Experimental results

Researchers measured Y2O3 and found that its melting point is 2465 °C.